Values from experiment

Researchers measured MoOF4 (P21/c, 298 K) and found that its formation enthalpy is -1380 kJ/mol.

When As2O3 (arsenolite, 298 K) is measured, the formation enthalpy is -656.8 kJ/mol.

Researchers measured W2O5 (298 K) and found that its formation enthalpy is -1402.6 kJ/mol.

When TaCl4 (298 K) is measured, the formation enthalpy is -711.28 kJ/mol.

When NbO (298 K) is measured, the formation enthalpy is -418.2 kJ/mol.

Researchers measured Co3O4 (spinel, 298 K) and found that its formation enthalpy is -905 kJ/mol.

Researchers measured Ca0.289Na0.361Al0.940Si5.060O12(H2O)3.468 (mordenite, 298 K) and found that its formation enthalpy is -6756.2 kJ/mol.

When Na2W2O7 is measured, the formation enthalpy is -2485 kJ/mol.